As measured, K2ReF6 (for Re-F) is found to have a bond length of 1.953 Å.